composition	zone-centre TO phonon (measured) [cm⁻¹]
ZnO (P63mc, wurtzite, A1, along c, 298 K)	380
HgTe (300 K)	118
InAs	218.1
C (film, diamond, microcrystalline coating on tungsten carbide substrate, peak may be stress-shifted)	1335
CdTe (F-43m, zinc-blende, 80 K)	147
CdS (P63mc, wurtzite, A1)	228
Si (bulk reference, degenerate LO-TO first-order mode)	520
RbI (Fm-3m, NaCl structure, 80 K)	80
C (Fd-3m, diamond, pure 12C, from polynomial fit to Raman data)	1332.8
SrCl2 (Fm-3m, fluorite, 300 K)	138
GaP (F-43m, sphalerite, 298 K)	367.3
CdTe (polished on cloth, 293 K)	139
NaCl	164.6
NaCl (Fm-3m, NaCl structure)	164.7
GaAs (300 K)	269
SiC (P63mc, 2H, E1, 298 K)	799
CaF2 (infrared-active mode)	257
LiF (main oscillator of two-oscillator fit, 295 K)	306
ZnSe	215
RbBr (Fm-3m, NaCl type)	92.5
InP	303.9
GaP (cubic)	367
ZnO (hexagonal, A1, along c)	380
ZnO (P63mc, wurtzite, E1, bulk)	407